Task: give the experimental result for C (Fd-3m, diamond, isotopically enriched, 99.93% C-12, 298 K).
Answer: thermal conductivity 33 W/(cm K)

Task: give the experimental result for SiO2 (amorphous, fused silica).
Answer: thermal conductivity 0.01463 W/(cm K)

Q: What thermal conductivity has been measured for SnO2 (ceramic, 98 wt% SnO2, bulk density 6.62 g/cm3, 364.1 K)?
A: 0.256 W/(cm K).

Task: give the experimental result for KNO3 (polycrystal, 386.2 K).
Answer: thermal conductivity 0.0095 W/(cm K)

Task: give the experimental result for Cu (maximum over temperature).
Answer: thermal conductivity 100 W/(cm K)

Q: What thermal conductivity has been measured for SiC (mixed 6H and 15R, p-type, heavily doped, impurity 4e19 per cm3, in the basal plane, 86 K)?
A: 0.51 W/(cm K).

Task: give the experimental result for W (291 K).
Answer: thermal conductivity 1.634 W/(cm K)

Task: give the experimental result for In (20 K).
Answer: thermal conductivity 1.83 W/(cm K)